Experimental results

- Cu (approximate, includes dilute alloys, 298 K): Poisson's ratio (measured) 0.34
- SiC (ceramic, hot-pressed, 773 K): Poisson's ratio (measured) 0.19
- Zr (P63/mmc, polycrystal, hcp, commercially pure grade 702, may contain Hf, 298 K): Poisson's ratio (measured) 0.35
- TiO2 (polycrystal, 298 K): Poisson's ratio (measured) 0.28
- Zn (polycrystal, textured rolled sheet, 2.27 mm thick, along sheet normal): Poisson's ratio (measured) 0.32
- Fe0.9977W0.0023 (minor C, Si, Mn, 0.27% Ni impurities, 298 K): Poisson's ratio (measured) 0.29
- Au (rolled, annealed): Poisson's ratio (measured) 0.42
- Al (polycrystal, commercial-purity A5 aluminium, 293 K): Poisson's ratio (measured) 0.33